Experiments find that Al3Sc (Pm-3m, L1_2, 298 K) has a shear modulus of 68 GPa.